Reported measurements

PbS (Fm-3m, galena, for Pb-S) was studied experimentally, and its bond length equals 2.966 Å.

As measured, EuErCuSe3 (Cmcm, KZrCuS3 type, average over coordination polyhedron, for Eu-Se) is found to have a bond length of 3.13 Å.

CrBr2 (shortest Cr-X in Jahn-Teller elongated octahedron, for Cr-Br) was studied experimentally, and its bond length equals 2.54 Å.

As measured, Ca2MgSi2O7 (akermanite, tetrahedral Mg site, for Mg-O) is found to have a bond length of 1.915 Å.

KSn2(PO4)3 (R-3, NASICON type, Sn1 site, shortest, for Sn-O, 298 K) was studied experimentally, and its bond length equals 2.005 Å.

As measured, Mo (Im-3m, bcc, for Mo-Mo, 298 K) is found to have a bond length of 2.72 Å.

As measured, TiO2 (P42/mnm, rutile, four shorter bonds of distorted octahedron, for Ti-O, 298 K) is found to have a bond length of 1.9485 Å.

As measured, HgBr2 (Cmc21, for Hg-Br) is found to have a bond length of 2.48 Å.

CsDyP2O7 (P21/c, shortest of six Dy-O bonds, for Dy-O) was studied experimentally, and its bond length equals 2.207 Å.

B4C (hR15, for B-C) was studied experimentally, and its bond length equals 1.64 Å.

As measured, TbCo2Si2 (I4/mmm, ThCr2Si2 type, for Si-Si) is found to have a bond length of 2.502 Å.

PbSe (Fm-3m, NaCl type, for Pb-Se) was studied experimentally, and its bond length equals 3.04 Å.

As measured, Hf2S (anti-2H2 (hexagonal NbS2) type, for Hf-S) is found to have a bond length of 2.63 Å.

CoCl2 (R-3m, CdCl2 type, for Co-Cl) was studied experimentally, and its bond length equals 2.52 Å.

As measured, TcCl4 (shortest of several distances, for Tc-Cl) is found to have a bond length of 2.238 Å.

As measured, NdBa2Cu3O6.85 (Pmmm, orthorhombic, Cu(1)-O(4), along chain, O site partially occupied, for Cu-O) is found to have a bond length of 1.957 Å.

Pt (for Pt-Pt, 298 K) was studied experimentally, and its bond length equals 2.775 Å.

As measured, Cs3Bi2Cl9 (P-3m1, trigonal high-temperature modification, shorter of two Bi-Cl distances in distorted octahedron, for Bi-Cl, 298 K) is found to have a bond length of 2.56 Å.

As measured, Nb2Se9 (P-1, triclinic, shortest, isolated Se2 pair, for Se-Se) is found to have a bond length of 2.28 Å.

As measured, XeF6 (cubic, axial F of XeF5+, in hexamers, for Xe-F) is found to have a bond length of 1.76 Å.

NiP2 (Pa-3, pyrite, for Ni-P) was studied experimentally, and its bond length equals 2.29 Å.

As measured, Ho3Fe5O12 (Ia-3d, garnet, tetrahedral Fe site, for Fe-O, 673 K) is found to have a bond length of 1.86 Å.

Ba3Al3P5 (R-3c, Al2-P1 bond, for Al-P) was studied experimentally, and its bond length equals 2.446 Å.

As measured, FeSi2 (tetragonal FeSi2 type, for Fe-Si) is found to have a bond length of 2.31 Å.